Values from experiment

Measurements on Ce0.8Gd0.2O1.9 (Fm-3m, ceramic, fluorite, for O, 773 to 973 K) yield an activation energy of ionic conduction of 0.78 eV.